Measured properties

- MgB2 (film, onset, zero field, thick film on YSZ heat treated at 600 C, zero resistance only at 20.8 K): superconducting temperature (measured) 37.7 K